Laboratory data

Ni (Fm-3m, (111) face, fcc, along [1-10]) | measured | Knoop hardness 93 kgf/mm²
RbCl (Fm-3m, (100) face, NaCl structure, along [110]) | measured | Knoop hardness 7.4 kgf/mm²